formula & method & shear modulus [GPa] \\
\hline
PbMoO4 (Hill average from single-crystal elastic constants, 298 K) & experiment & 25 \\
BeO (P63mc, wurtzite, Hill average of single-crystal elastic constants, 298 K) & experiment & 165 \\